Values from experiment

| composition | activation energy of diffusion [eV], measured |
|---|---|
| KCl (vacancy pair contribution only, for Cl) | 2.49 |
| InP (for Co) | 1.8 |
| ZnTe (slow component, for Li, 673 to 973 K) | 1.22 |
| Th (solid solution, for C, 1273 to 1473 K) | 1.6478 |
| Si (amorphous, deuterium, for D) | 1.5 |
| Au (for Au) | 1.71 |
| Bi2O3 (powder, pressed powder, in air, for Bi, 873 to 973 K) | 0.9 |
| Ge (for As) | 2.5 |
| Si (combined data cover 1100-1400 C, for Si) | 4.78 |
| GaAs (intrinsic diffusivity (p = ni), doubly positive defect term, for Be) | 3.86 |
| Nb (dilute, for C, 408 to 548 K) | 1.44 |
| CdS (for Li, 883 to 1233 K) | 0.68 |
| Ge (for Ge, 702 to 1177 K) | 3.13 |
| GaP (for Co, 1123 to 1373 K) | 2.9 |
| Ag (dilute impurity, for Zn) | 1.81 |
| Ta (bcc, low hydrogen concentration, for H) | 0.14 |
| ZnTe (0.1 atm Zn vapor, for Zn, 1033 to 1133 K) | 2.04 |
| GaAs (for Si) | 2.5 |
| Th (α, for O, 1273 to 1473 K) | 2.1248 |
| Si (for Al, 1298 to 1448 K) | 3.2 |
| InAs (for Au) | 0.649 |
| PbS (p-type, 1e18 cm-3 excess S, for Pb, 773 to 1073 K) | 1.01 |
| GaAs (low concentration limit, purest Mg, assumed distribution, for Mg) | 2.7 |
| Fe (α, for N) | 0.77839 |
| Si (for C, 1323 to 1673 K) | 3.1 |
| SiO2 (amorphous, film, sodium ions in thermal oxide, for Na) | 0.87 |
| Au (Fm-3m, fcc, for Au) | 1.76 |
| SiO2 (amorphous, film, phosphosilicate source, N2, for P) | 4.03 |
| Ti (β, for C, 1193 to 1473 K) | 2.0988 |
| NaCl (vacancy-pair contribution only, for Cl) | 2.63 |
| ZnO (for Cu) | 4.8 |
| Fe (Fm-3m, γ, for H, 1203 to 1393 K) | 0.465 |